Measured properties

compound	static permittivity (measured)
CaZrO3	23
ZnS (P63mc, wurtzite)	8.6
CaZrO3 (ceramic)	28
Ba4Nd9.3333Ti16Ga2.6667O54 (ceramic, tungsten bronze, microwave frequency)	70
Bi0.2Ba0.4Sr0.4Fe0.2Ti0.8O3 (film, cubic perovskite, at 1 MHz, (111) oriented film on Pt, along [111], 298 K)	920
Al2O3 (film, solution-processed at 200 C)	5.8
Ba2YbTaO6 (ceramic, at 6.7 GHz)	22
Ba4La2.4267Sm6.5333Bi0.3733Ti18O54 (ceramic, microwave frequency)	88
Al6Si2O13 (ceramic, mullite, at 1 MHz)	7
BaTiO3 (ceramic, fine-grained, grain size about 0.8 um)	4500
NaAlSi3O8 (albite)	6
ZnS (eps11 component)	8.4
PbTi0.45Zr0.55O3 (ceramic)	500
KCl (rounded value)	5
Ta2O5 (film, 400 Å film in capacitor)	23
Mg2TiO4 (ceramic, at microwave frequency)	14
FeCO3 (siderite, along c)	6.9
SrBi2Nb2O9 (ceramic)	125
Li0.5Nd0.5TiO3 (ceramic, at microwave frequencies)	80
ZnS	8.5
CaSe	7.8
SrTiO3 (ceramic, at 10 kHz, pellet sintered at 1100 C, powder from oxalate pyrolysis, 298 K)	363
HfS2 (P-3m1, CdI2 type, from oscillator fit to reflectance, in the basal plane, 298 K)	23
AgCl (1.5 K)	9.5